{"formula": "YbB66 (cubic, theoretical (X-ray) density)", "source": "experimental", "density [g/cm³]": 2.75}